Measured properties

Experiment gives Al(OH)3 (at 589 nm, gibbsite, greatest principal value) a refractive index of 1.6. Experiments find that CdSnP2 (I-42d, at 1600 nm, chalcopyrite, in the basal plane) has a refractive index of 3.1. Experiments find that YVO4 (I41/amd, at 1064 nm, zircon, Nd-doped laser crystal, along c) has a refractive index of 2.2. Experiments find that SrTiO3 (at 470 nm) has a refractive index of 2.5. Experiments find that BaFeSi4O10 (P4/ncc, at 589 nm, gillespite, synthetic, along c) has a refractive index of 1.6. Experiments find that LiNbO3 (at 450 nm, along c) has a refractive index of 2.3. Experiments find that LiNbO3 (visible) has a refractive index of 2.2. Experiment gives Si (approximate, infrared transmission region) a refractive index of 3.5. Experiments find that Ca4Be3AlSi9O25(OH)3 (at 589 nm, bavenite, natural, Be-rich Al-poor end, greatest principal value) has a refractive index of 1.6. Experiment gives Al2O3 (R-3c, at 694 nm, in the basal plane, 300 K) a refractive index of 1.8. Experiments find that CaF2 (at 589 nm) has a refractive index of 1.4. Experiments find that CdTe (F-43m, sphalerite, far infrared, below TO phonon (static), 298 K) has a refractive index of 3.3.